Experimental results

compound	static permittivity (measured)
Al2O3 (R-3c, ceramic, corundum, at 1 kHz, 99.9% pure, 15-45 um grains, 298 K)	10.1
LiTaO3	60
TiO2 (ceramic, at 1 MHz, typical commercial ceramic)	85
SiO2 (amorphous, film, PECVD from TEOS/O2, undoped (0% F))	4.2